Measured properties

Ti (P63/mmc, α (hcp), 273 to 373 K) by measurement -> thermal conductivity 18 W/(m K)
Mo (Im-3m, bcc, 90 K) by measurement -> thermal conductivity 183 W/(m K)
Tl (500 K) by measurement -> thermal conductivity 42 W/(m K)
AgCl (cubic) by measurement -> thermal conductivity 1.09 W/(m K)
Si (7.8e+14 carriers per cm³, n-type, oxygen-doped, 77 K) by measurement -> thermal conductivity 900 W/(m K)
BiCuSeO (polycrystal, lattice part, undoped, 923 K) by measurement -> thermal conductivity 0.4 W/(m K)
Fe (from heat flux at 100 K/cm gradient) by measurement -> thermal conductivity 80 W/(m K)
CoSb3 (Im-3, skutterudite, lattice part, lightly doped, approximate, 373 K) by measurement -> thermal conductivity 8 W/(m K)
TiN (zero porosity, 293 K) by measurement -> thermal conductivity 19.2 W/(m K)
KGd(WO4)2 (Yb-doped, along a, 373 K) by measurement -> thermal conductivity 2.6 W/(m K)
CaCO3 by measurement -> thermal conductivity 2.7 W/(m K)
Al2O3 (1000 K) by measurement -> thermal conductivity 10.5 W/(m K)